composition & method & unit cell \\
\hline
LaMnO3 (orthorhombic perovskite) & experiment & a = 5.705 Å, b = 7.703 Å, c = 5.536 Å \\
EuTi2O4 (SrTi2O4 type, Bm2_1b setting) & experiment & b = 10.1 Å, c = 9.95 Å \\
ZrSi & experiment & a = 6.968 Å, b = 3.778 Å, c = 5.291 Å \\
Na0.5Bi0.5Cu3Ti4O12 (Im-3, ceramic) & experiment & a = 7.411 Å \\
BeZrSi (P63/mmc, B8_2) & experiment & a = 3.722 Å, c = 7.232 Å \\
LaRh (CrB type) & experiment & a = 3.986 Å \\
U (Im-3m, γ, bcc, 1123 K) & experiment & a = 3.538 Å \\
La2CuO4 (I4/mmm, tetragonal, tetragonal approximation of orthorhombic structure) & experiment & a = 3.814 Å, c = 13.15 Å \\
Na2Mg(SO4)2(H2O)4 (blödite) & experiment & a = 11.06 Å, b = 8.17 Å, c = 5.5 Å \\
MgZn2 (P63/mmc, β'2, hexagonal, precipitate in Mg alloy) & experiment & a = 5.2 Å, c = 8.6 Å \\
CdAl2Te4 (tetragonal) & experiment & a = 5.999 Å, c = 12.19 Å \\
TcCl4 & experiment & a = 11.65 Å, b = 14.06 Å, c = 6.03 Å \\